Experimental results

As measured, Si (along [110]) is found to have a longitudinal speed of sound of 9.15 km/s.
As measured, CdI2 (P-3m1, CdI2 type, Hill average from single-crystal constants, 298 K) is found to have a longitudinal speed of sound of 2.312 km/s.
KI (along [110]) was studied experimentally, and its longitudinal speed of sound equals 2.508 km/s.
As measured, B4C (ceramic, 298 K) is found to have a longitudinal speed of sound of 14.03 km/s.
As measured, Al2O3 (R-3c, sapphire, 298 K) is found to have a longitudinal speed of sound of 11.21 km/s.
CaSO4 (polycrystal, anhydrite, pore-free evaporite rock, mean value) was studied experimentally, and its longitudinal speed of sound equals 6.09 km/s.
SiO2 (along [100]) was studied experimentally, and its longitudinal speed of sound equals 5.72 km/s.
Ca5(PO4)3F (fluorapatite, isotropic polycrystal average) was studied experimentally, and its longitudinal speed of sound equals 6.8 km/s.
Fe was studied experimentally, and its longitudinal speed of sound equals 5.952 km/s.
As measured, Ru (hexagonal, along c, 293 K) is found to have a longitudinal speed of sound of 7.28 km/s.
As measured, SiO2 (α-quartz, along [101]) is found to have a longitudinal speed of sound of 6.64 km/s.
As measured, Ta (Hill average of single-crystal elastic constants, 300 K) is found to have a longitudinal speed of sound of 4.16 km/s.